Reported measurements

formula	melting point (lab-measured) [K]
AgNO3 (hexagonal)	483
Bi (A7)	544
Rh	2249
H2 (solid, triple point)	13.85
Ba2Cu(PO3)6	1100
H3BO3 (metastable to decomposition into HBO2 and H2O)	444.1
CaCl2 (orthorhombic)	1055
AgGaSe2 (I-42d)	1130
Mn (Solid IV)	1517
H2 (solid, tritium, T2, room-temperature ortho-para mixture)	20.62
W (bcc)	3695
Au (Fm-3m, fcc)	1337